Experiment gives Ni3Sn (MgCd3 type, 298 K) a formation enthalpy of -24.6 kcal/mol.
Experiments find that KNO3 (Pnma, niter) has a formation enthalpy of -118.1 kcal/mol.
Experiments find that Ca3Si2O7 (rankinite, 298 K) has a formation enthalpy of -941.7 kcal/mol.
Experiment gives NdN (Fm-3m, NaCl type) a formation enthalpy of -73 kcal/mol.
Experiment gives CaTe (Fm-3m, NaCl type, 298 K) a formation enthalpy of -65 kcal/mol.
Experiment gives PbS (precipitated solid, 291 K) a formation enthalpy of -22.3 kcal/mol.
Experiment gives CaCO3 (R-3c, calcite, 298 K) a formation enthalpy of -288.4 kcal/mol.
Experiment gives PtBr2 (298 K) a formation enthalpy of -23.1 kcal/mol.
Experiments find that BeF2 (298 K) has a formation enthalpy of -245.3 kcal/mol.
Experiment gives FeAl3 (298 K) a formation enthalpy of -25 kcal/mol.
Experiments find that KCl (298 K) has a formation enthalpy of -104.9 kcal/mol.
Experiment gives CaS2O6(H2O)4 a formation enthalpy of -697 kcal/mol.
Experiment gives GeO2 (hexagonal, 298 K) a formation enthalpy of -132.2 kcal/mol.
Experiments find that Ba(ClO4)2(N2H4)2 has a formation enthalpy of -179.99 kcal/mol.
Experiments find that OsO4 (yellow, 298 K) has a formation enthalpy of -93.4 kcal/mol.
Experiments find that Li3AlF6 (B, 298 K) has a formation enthalpy of -808.7 kcal/mol.